| composition | melting point [K], lab-measured |
|---|---|
| ReSi2 | 2250 |
| Ga2Se3 | 1300 |